[measured] PbTe0.847Se0.15I0.003 (Fm-3m, 1.5e+19 carriers per cm³, rock-salt, lattice part, n-type, iodine-doped, 298 K): thermal conductivity = 2.1 W/(m K)
[measured] Co (298 K): thermal conductivity = 100 W/(m K)
[measured] Y3Al5O12 (0.9% Nd-doped, 873 K): thermal conductivity = 4.6 W/(m K)
[measured] Cu (residual resistivity ratio 100, 100 K): thermal conductivity = 462 W/(m K)
[measured] B (1200 K): thermal conductivity = 5.2 W/(m K)
[measured] InSb (F-43m, sphalerite, 300 K): thermal conductivity = 16 W/(m K)
[measured] Ge (298 K): thermal conductivity = 60 W/(m K)
[measured] W (373 K): thermal conductivity = 165 W/(m K)
[measured] Yb (400 K): thermal conductivity = 34 W/(m K)
[measured] Al2O3 (R-3c, ceramic, corundum, sintered): thermal conductivity = 20 W/(m K)
[measured] Pb (273 K): thermal conductivity = 35 W/(m K)
[measured] Pb (99.94+% Pb, 298 K): thermal conductivity = 35 W/(m K)